Ba2Pt9B6
Band gap: 0 eV

LiB3O5
Band gap: 7.78 eV